Measured properties

- LiF: refractive index (experimental) 1.4
- Al2O3 (R-3c, at 589 nm, α (corundum), along c): refractive index (experimental) 1.8
- AlAs (long-wavelength electronic limit n_inf, extrapolated): refractive index (experimental) 2.9
- SiO2 (at 589 nm, quartz, trigonal (called β in source), least principal value): refractive index (experimental) 1.5